Measured properties

Pd (for Pd) by measurement -> activation energy of diffusion 63.6 kcal/mol
Cu (polycrystal, for Ni, 1133 to 1343 K) by measurement -> activation energy of diffusion 55.3 kcal/mol